Values from experiment

formula & method & bulk modulus [GPa] \\
\hline
MnS (alabandite) & experiment & 81 \\